Reported measurements

- Be3Al2Si6O18 (beryl, synthetic emerald): density (experimental) 2.66 g/cm³
- EuEr2S4 (Pnma, CaFe2O4 type, directly measured density): density (experimental) 6.1 g/cm³
- Th(HAsO4)2(H2O) (hexagonal): density (experimental) 4.9 g/cm³
- As (cubic (yellow)): density (experimental) 2.03 g/cm³